formula, source, density [g/cm³]
Ag3AsS3 (proustite), experimental, 5.5
"NaBr (Fm-3m, B1)", experimental, 3.202
"W0.6N (P63, δ_H^IV, calculated from lattice constants, approximate composition)", experimental, 10.63
"Al4(OH)8Si4O10(H2O)4 (halloysite (endellite), calculated from unit cell)", experimental, 2.12
"La (α hcp, 293 K)", experimental, 6.174
"MgSO4(H2O)7 (epsomite, given as specific gravity)", experimental, 1.67
"CuYb5Pb3Se11 (orthorhombic, calculated from X-ray cell)", experimental, 7.818
"Fe2O3 (hematite, 298 K)", experimental, 5.27
Cs2LiYCl6 (Ce-doped), experimental, 3.3
P2O5 (O (orthorhombic)), experimental, 2.72
"CuGaS2 (I-42d, gallite, calculated from lattice constants)", experimental, 4.4
"MnAlPO4(OH)2(H2O) (eosphorite, pure Mn end-member)", experimental, 3.05